When Na2ZrSi4O11 (at 589 nm, vlasovite, middle principal value) is measured, the refractive index is 1.623.

When ZnSiAs2 (at 11500 nm, in the basal plane, 300 K) is measured, the refractive index is 3.1685.